Values from experiment

- Cr (373 to 473 K): linear thermal expansion coefficient (measured) 7.3 10⁻⁶/K
- SnO2 (P42/mnm, cassiterite, along c, 313 K): linear thermal expansion coefficient (measured) 3.92 10⁻⁶/K
- Ru (hexagonal, in the basal plane, 298 K): linear thermal expansion coefficient (measured) 5.8 10⁻⁶/K
- SiO2 (amorphous, fused silica, SRM 739L3, 293 K): linear thermal expansion coefficient (measured) 0.48 10⁻⁶/K
- SiO2 (α-quartz, along c, 783 K): linear thermal expansion coefficient (measured) 23.9 10⁻⁶/K
- NH4H2PO4 (along a, 213 to 353 K): linear thermal expansion coefficient (measured) 34 10⁻⁶/K
- PuS (Fm-3m, NaCl type): linear thermal expansion coefficient (measured) 18.5 10⁻⁶/K
- Sc2O3 (ceramic, 573 K): linear thermal expansion coefficient (measured) 7.02 10⁻⁶/K
- TiN (Fm-3m, B1-NaCl): linear thermal expansion coefficient (measured) 9.4 10⁻⁶/K
- Ce0.5Sm0.5O1.75 (Fm-3m, fluorite, 293 to 1473 K): linear thermal expansion coefficient (measured) 12.1 10⁻⁶/K
- Gd2Fe14B (P42/mnm, above Curie temperature (paramagnetic), along a): linear thermal expansion coefficient (measured) 13.4 10⁻⁶/K
- SiO2 (amorphous, commercial fiber, 99.95 wt% SiO2): linear thermal expansion coefficient (measured) 0.54 10⁻⁶/K
- Pu (α, 100 K): linear thermal expansion coefficient (measured) 26 10⁻⁶/K
- Bi2Sr2Ca2Cu3O10 (Bi2223, in the basal plane, 293 K): linear thermal expansion coefficient (measured) 8.3 10⁻⁶/K
- Ba0.5Sr0.5Co0.8Fe0.2O3 (oxygen-deficient (O3-delta), may include chemical expansion, 323 to 1273 K): linear thermal expansion coefficient (measured) 20 10⁻⁶/K
- Mn (α): linear thermal expansion coefficient (measured) 22 10⁻⁶/K
- Si3N4 (ceramic, pure dense): linear thermal expansion coefficient (measured) 3.3 10⁻⁶/K
- TiC (ceramic, 298 to 1073 K): linear thermal expansion coefficient (measured) 6.9 10⁻⁶/K
- YBa2Cu3O6.2 (tetragonal, heated or cooled in N2, oxygen deficiency 0.8): linear thermal expansion coefficient (measured) 10.7 10⁻⁶/K
- Mg (commercially pure): linear thermal expansion coefficient (measured) 25 10⁻⁶/K
- SrZrO3 (perovskite, along a, 973 to 1123 K): linear thermal expansion coefficient (measured) 7.6 10⁻⁶/K
- ZnSe (CVD material): linear thermal expansion coefficient (measured) 7.57 10⁻⁶/K
- KY(WO4)2 (C2/c, along p): linear thermal expansion coefficient (measured) 1.9 10⁻⁶/K
- Lu (hexagonal, 673 K): linear thermal expansion coefficient (measured) 12.5 10⁻⁶/K